- La0.7Sr0.3MnO3 (perovskite): saturation magnetisation (measured) 0.553 T